Experimental results

VB2 (hexagonal) was studied experimentally, and its microindentation hardness equals 20.77 GPa.
EuB6 (load 1 N, 298 K) was studied experimentally, and its microindentation hardness equals 18 GPa.
As measured, Al2O3 (ceramic, nanocrystalline, 70 nm grains) is found to have a microindentation hardness of 22 GPa.
CdS (P63mc, (10-10) face, wurtzite, 300 K) was studied experimentally, and its microindentation hardness equals 0.5 GPa.
As measured, AgInTe2 is found to have a microindentation hardness of 1.9 GPa.
Nb3Si (hexagonal) was studied experimentally, and its microindentation hardness equals 5.5 GPa.
GaP was studied experimentally, and its microindentation hardness equals 9.45 GPa.
As measured, CrN (film, PVD coating, 1-7 um thick) is found to have a microindentation hardness of 20 GPa.
BN (F-43m, zincblende (β-BN)) was studied experimentally, and its microindentation hardness equals 60 GPa.
ZnGeAs2 (I-42d, chalcopyrite) was studied experimentally, and its microindentation hardness equals 6.6 GPa.
HgTe (F-43m, sphalerite, 20 g load) was studied experimentally, and its microindentation hardness equals 0.28 GPa.
As measured, Cu2ZnSiSe4 (Pmn21, wurtz-stannite, 300 K) is found to have a microindentation hardness of 2.8 GPa.
As measured, B4C (ceramic) is found to have a microindentation hardness of 38 GPa.
As measured, ZrC (1503 K) is found to have a microindentation hardness of 2 GPa.
PrB4 (298 K) was studied experimentally, and its microindentation hardness equals 18.9 GPa.
ZrO2 was studied experimentally, and its microindentation hardness equals 12 GPa.
ZnTe (F-43m, sphalerite) was studied experimentally, and its microindentation hardness equals 0.9 GPa.
Fe (high purity, 298 K) was studied experimentally, and its microindentation hardness equals 0.6 GPa.
As measured, Co3B (load 0.5 N, 298 K) is found to have a microindentation hardness of 11.3 GPa.
WSi2 (film, tetragonal, 50 g load, diffusion coating) was studied experimentally, and its microindentation hardness equals 18.65 GPa.
As measured, TiO (Fm-3m, cubic NaCl type) is found to have a microindentation hardness of 13 GPa.
As measured, MoSi2 (tetragonal) is found to have a microindentation hardness of 12 GPa.
As measured, TaC is found to have a microindentation hardness of 15.47 GPa.
W2C (50 g load) was studied experimentally, and its microindentation hardness equals 19.9 GPa.
As measured, NbC (fcc) is found to have a microindentation hardness of 25 GPa.
C (Fd-3m, diamond) was studied experimentally, and its microindentation hardness equals 83 GPa.
C (Fd-3m, cubic diamond) was studied experimentally, and its microindentation hardness equals 100 GPa.
As measured, TiN (ceramic, dense ceramic, 298 K) is found to have a microindentation hardness of 21 GPa.
As measured, CdTe (melt-grown) is found to have a microindentation hardness of 0.43 GPa.
As measured, SiC (α, hexagonal) is found to have a microindentation hardness of 35 GPa.
BN (ceramic, h-BN) was studied experimentally, and its microindentation hardness equals 2 GPa.
RuB2 (298 K) was studied experimentally, and its microindentation hardness equals 22.2 GPa.